The valence and conduction bands of Cr2Ge2Te6 are separated by about 0.6 eV.

Cr2O3 is characterized by a bandgap of about 3.4 eV.